When Fe (K1, with K2 = +1.4e5 erg/cm3, 298 K) is measured, the magnetic anisotropy constant is 0.0442 MJ/m³.
When Fe2.99Co0.01O4 (130 K) is measured, the magnetic anisotropy constant is 0.0692 MJ/m³.
When MnBi (hexagonal, K1, 298 K) is measured, the magnetic anisotropy constant is 0.91 MJ/m³.
When Fe (cubic, 298 K) is measured, the magnetic anisotropy constant is 0.048 MJ/m³.
When La2Co14B (4.2 K) is measured, the magnetic anisotropy constant is -1.4 MJ/m³.
When Co (hexagonal, K1 of sin^2 term, uniaxial, 298 K) is measured, the magnetic anisotropy constant is 0.41 MJ/m³.
Researchers measured Ni (typical value, 298 K) and found that its magnetic anisotropy constant is -0.0048 MJ/m³.
Researchers measured BaFe12O19 (298 K) and found that its magnetic anisotropy constant is 0.25 MJ/m³.
When Ni50.0Mn29.0Ga21.0 (14M martensite, K_a of two constants, orthorhombic) is measured, the magnetic anisotropy constant is 0.167 MJ/m³.
When CoFe2O4 (spinel, 4.2 K) is measured, the magnetic anisotropy constant is 1 MJ/m³.
Researchers measured LaMn2Ge2 (0 K) and found that its magnetic anisotropy constant is 0.225 MJ/m³.
Researchers measured BaFe12O19 (uniaxial Ku) and found that its magnetic anisotropy constant is 0.33 MJ/m³.
Researchers measured Co0.04Fe2.96O4 (K1, 130 K) and found that its magnetic anisotropy constant is 0.256 MJ/m³.
When Sr2FeMoO6 (tetragonal double perovskite) is measured, the magnetic anisotropy constant is 0.028 MJ/m³.
When Mn1.0Fe1.9O4 (78 K) is measured, the magnetic anisotropy constant is -0.024 MJ/m³.
Researchers measured Fe0.938Si0.062 (Fe-3.2 wt% Si, grain-oriented) and found that its magnetic anisotropy constant is 0.036 MJ/m³.